{"formula": "Ni (polycrystal, specific gravity, >99% purity, 298 K)", "source": "measured", "density [g/cm³]": 8.9}
{"formula": "CaWO4 (I41/a, scheelite, from specific gravity)", "source": "measured", "density [g/cm³]": 6.1}
{"formula": "Ti0.596Nb0.404", "source": "measured", "density [g/cm³]": 6.189}
{"formula": "Mg2SiO4 (forsterite, synthetic, grown with potassium hydroxide added)", "source": "measured", "density [g/cm³]": 3.237}
{"formula": "SrBr2(H2O)6", "source": "measured", "density [g/cm³]": 2.39}
{"formula": "U (depleted uranium)", "source": "measured", "density [g/cm³]": 18.9}
{"formula": "Be3Al2Si6O18 (beryl, emerald, specific gravity)", "source": "measured", "density [g/cm³]": 2.67}
{"formula": "Zn (typical engineering figure)", "source": "measured", "density [g/cm³]": 7.12}
{"formula": "Yb2(SO4)3(H2O)8 (monoclinic)", "source": "measured", "density [g/cm³]": 3.286}
{"formula": "RhGe1.5Se1.5 (skutterudite-type, 298 K)", "source": "measured", "density [g/cm³]": 7.03}
{"formula": "BaPtCl6(H2O)6 (monoclinic)", "source": "measured", "density [g/cm³]": 2.868}
{"formula": "Ca3Si(CO3)(SO4)O3(H2O)15 (thaumasite, specific gravity of mineral)", "source": "measured", "density [g/cm³]": 1.88}
{"formula": "Sm (α, hexagonal, 293 K)", "source": "measured", "density [g/cm³]": 7.536}
{"formula": "InI2 (298 K)", "source": "measured", "density [g/cm³]": 4.71}
{"formula": "K2MgCa2(SO4)4(H2O)2 (polyhalite, printed as specific gravity)", "source": "measured", "density [g/cm³]": 2.78}
{"formula": "H2O (ice, average specific gravity)", "source": "measured", "density [g/cm³]": 0.91}